In the laboratory, Mg(OH)2 (brucite, for Mg-O) shows a bond length of 2.1003 Å.
According to lab measurements, CaBr2 (rutile type, four of the six M-X bonds, for Ca-Br) has a bond length of 2.901 Å.
In the laboratory, Sm2(SO4)3(H2O)8 (to O(5), longest of eight Sm-O, for Sm-O) shows a bond length of 2.514 Å.
According to lab measurements, NaF (rock salt, for Na-F) has a bond length of 2.31 Å.
In the laboratory, Ce (P63/mmc, double hcp, shorter of two near-neighbour distances, for Ce-Ce, 298 K) shows a bond length of 3.62 Å.
According to lab measurements, Fe2P (P-62m, Fe2P type, for Fe-Fe) has a bond length of 2.6 Å.
In the laboratory, SeF3NbF6 (Se1 site, short bond, for Se-F) shows a bond length of 1.72 Å.
According to lab measurements, Ca3Si2O7 (P21/c, rankinite, average over CaO7 polyhedron, Ca3 site, for Ca-O) has a bond length of 2.511 Å.
According to lab measurements, Be(NO3)2(H2O)4 (I-42d, for Be-O) has a bond length of 1.616 Å.
According to lab measurements, ZrB2 (P6/mmm, AlB2 type, within flat hexagonal boron net, for B-B) has a bond length of 1.829 Å.
In the laboratory, Ge (diamond, for Ge-Ge, 298 K) shows a bond length of 2.45 Å.
According to lab measurements, La0.85Al0.15FeO3 (orthorhombic perovskite, Fe-O1 bond, for Fe-O) has a bond length of 2.0072 Å.
According to lab measurements, Mg(NH2)2 (tetrahedral metal coordination, for Mg-N) has a bond length of 2.084 Å.
In the laboratory, FeS2 (Pnnm, marcasite, longer of two Fe-S distances, for Fe-S) shows a bond length of 2.25 Å.
According to lab measurements, PbWO4 (scheelite, for W-O) has a bond length of 1.778 Å.
In the laboratory, GeO2 (P42/mnm, rutile type, mean over the octahedron, for Ge-O) shows a bond length of 1.882 Å.
In the laboratory, CuF2 (rutile type, four of the six M-X bonds, for Cu-F) shows a bond length of 1.93 Å.
In the laboratory, InAs (deduced from lattice constant, for In-As) shows a bond length of 2.622 Å.
According to lab measurements, Te5O4F22 (I41/a, mean, for Te-O) has a bond length of 1.88 Å.
In the laboratory, NaBeAs (P63/mmc, Ni2In type, for Be-As) shows a bond length of 2.21 Å.
In the laboratory, Na4PuO5 (α, cubic, for Pu-O) shows a bond length of 2.36 Å.
According to lab measurements, TiCl3 (for Ti-Cl) has a bond length of 2.47 Å.
In the laboratory, Zn2P2O7 (β, average, terminal O, for P-O) shows a bond length of 1.56 Å.
According to lab measurements, Ne (Fm-3m, fcc, for Ne-Ne) has a bond length of 3.1564 Å.